Experimental results

formula & method & magnetic order \\
\hline
Cu2FeSnS4 (I-42m, stannite) & experiment & antiferromagnetic \\
MnO (f.c.c.) & experiment & antiferromagnetic \\
MnAlCu2 (approximate composition) & experiment & ferromagnetic \\
FeS (P-62c, powder, troilite, moments parallel to c below 140 C) & experiment & antiferromagnetic \\